Reported measurements

formula & method & activation energy of ionic conduction [kJ/mol] \\
\hline
Li10GeP2S12 (LGPS type, for Li) & experiment & 24 \\
TlAl11O17 (beta alumina, from sigma*T Arrhenius fit, for Tl, 253 to 1073 K) & experiment & 34.3 \\
LaSc0.9Mg0.1O3 (ceramic, perovskite, partial ionic conductivity, in air, acceptor-doped, oxygen-deficient O(3-delta), for O, 1073 K) & experiment & 92 \\
La9.67Si5AlO26 (P63, ceramic, apatite, 97.4% dense, for O) & experiment & 67 \\